Laboratory data

Task: give the experimental result for HgO (at 589 nm, montroydite, anisotropic crystal).
Answer: refractive index 2.5

Q: What refractive index has been measured for Al0.804Ga0.196As (at 206.6 nm, pseudo-optical function, no surface overlayer correction)?
A: 1.4.